{"formula": "C3N4 (powder, graphitic, C 1s, sp2 C in N-C=N, nanosheets, for C)", "source": "measured", "core-level binding energy [eV]": 288.2}
{"formula": "Ce (M4, for Ce)", "source": "measured", "core-level binding energy [eV]": 902}
{"formula": "Au (4f7/2, energy-scale calibration reference, for Au)", "source": "measured", "core-level binding energy [eV]": 84}
{"formula": "In (3s, for In)", "source": "measured", "core-level binding energy [eV]": 826}
{"formula": "CdCl2 (3s, for Cl)", "source": "measured", "core-level binding energy [eV]": 14}
{"formula": "Zr(OH)4 (O 1s, for O)", "source": "measured", "core-level binding energy [eV]": 531.2}
{"formula": "PbO (O 1s, for O)", "source": "measured", "core-level binding energy [eV]": 529.4}
{"formula": "FeF3 (2p3/2, for Fe)", "source": "measured", "core-level binding energy [eV]": 714.4}
{"formula": "Pt (4f7/2, metallic, for Pt)", "source": "measured", "core-level binding energy [eV]": 71.6}
{"formula": "Rb (2p3/2, for Rb)", "source": "measured", "core-level binding energy [eV]": 1805}
{"formula": "Mn2O3 (2p3/2, for Mn)", "source": "measured", "core-level binding energy [eV]": 641.2}
{"formula": "LiMnO2 (layered, 2p3/2, Mn4+, for Mn)", "source": "measured", "core-level binding energy [eV]": 642.4}
{"formula": "Bi2WO6 (powder, orthorhombic, 1s, lattice oxygen, calcined powder containing biomass carbon, for O)", "source": "measured", "core-level binding energy [eV]": 529.69}
{"formula": "SiO2 (amorphous, film, O 1s, interfacial layer on Si, for O)", "source": "measured", "core-level binding energy [eV]": 533}
{"formula": "PrO2 (O 1s, average of database entries, for O)", "source": "measured", "core-level binding energy [eV]": 528.6}
{"formula": "AgInSe2 (4d3/2, relative to valence band edge, for In, 300 K)", "source": "measured", "core-level binding energy [eV]": 17.6}
{"formula": "Ho (5s, for Ho)", "source": "measured", "core-level binding energy [eV]": 51}
{"formula": "Cs (5p3/2, for Cs)", "source": "measured", "core-level binding energy [eV]": 12}
{"formula": "NiO (Ni 2p3/2, referenced to Au 4f 84.0 eV, for Ni)", "source": "measured", "core-level binding energy [eV]": 854}
{"formula": "LiNi0.5Co0.2Mn0.3O2 (R-3m, powder, α-NaFeO2 type, 2p3/2, for Mn)", "source": "measured", "core-level binding energy [eV]": 642.5}
{"formula": "GaAs (3d, chemically etched surface, for Ga)", "source": "measured", "core-level binding energy [eV]": 19.3}
{"formula": "Ti3AlC2 (2p, for Ti)", "source": "measured", "core-level binding energy [eV]": 454.5}
{"formula": "Mn (powder, 3p, C 1s at 284 eV, for Mn)", "source": "measured", "core-level binding energy [eV]": 47.4}
{"formula": "Tc (4s, for Tc)", "source": "measured", "core-level binding energy [eV]": 69.5}
{"formula": "Co (2p1/2, for Co)", "source": "measured", "core-level binding energy [eV]": 793.2}
{"formula": "ZrSi2 (Zr 3d, for Zr)", "source": "measured", "core-level binding energy [eV]": 179}
{"formula": "Al (1s, for Al)", "source": "measured", "core-level binding energy [eV]": 1559.6}
{"formula": "Cu2S (S 2p3/2, for S)", "source": "measured", "core-level binding energy [eV]": 162.6}
{"formula": "MoO3 (film, orthorhombic, 1s, one of two fitted components, C 1s at 285.0 eV, for O)", "source": "measured", "core-level binding energy [eV]": 531.6}
{"formula": "Be (1s, relative to Fermi level, for Be)", "source": "measured", "core-level binding energy [eV]": 111.3}
{"formula": "(ZrO2)92(Y2O3)7.8(Tb4O7)0.2 (Fm-3m, cubic (c-ZrO2), 3d5/2, annealed at 1500 C in H2/Ar, for Tb)", "source": "measured", "core-level binding energy [eV]": 1240.9}
{"formula": "Bi2O3 (4f7/2, for Bi)", "source": "measured", "core-level binding energy [eV]": 159.5}